Reported measurements

- Gd2O3 (electron-beam evaporated Gd2O3, with GaN, GaN's edge is higher): size of the valence band offset (experimental) 0.55 eV
- Si (amorphous, film, hole barrier, jet vapor deposited nitride, with Si3N4, Si's edge is higher): size of the valence band offset (experimental) 1.9 eV
- InP (Ge overlayer on f substrate, with Ge, Ge's edge is higher): size of the valence band offset (experimental) 0.64 eV
- CdS (amorphous Ge on cleaved CdS, with Ge): size of the valence band offset (experimental) 1.75 eV
- AlN (film, wurtzite, AlN grown on InN, strained, with InN): size of the valence band offset (experimental) 1.32 eV
- CdTe (alpha-Sn, with Sn): size of the valence band offset (experimental) 1 eV
- Bi2O3 (α, core-shell heterojunction powder, type II, with BiOCl, BiOCl's edge is higher): size of the valence band offset (experimental) 0.28 eV
- InN (wurtzite, nonpolar cleaved a-plane cross-section, with GaN, InN's edge is higher): size of the valence band offset (experimental) 0.78 eV
- GaN (P63mc, wurtzite, nonpolar side facets of nanorod heterostructure, polarisation-free, with AlN): size of the valence band offset (experimental) 0.6 eV
- Al0.48In0.52As (with In0.53Ga0.47As, In0.53Ga0.47As's edge is higher): size of the valence band offset (experimental) 0.2 eV
- MoSe2 (atomically thin van der Waals heterostructure, with WSe2): size of the valence band offset (experimental) 0.3 eV
- GaAs ((100) face, GaAs c(4x4) starting surface, with Ge): size of the valence band offset (experimental) 0.48 eV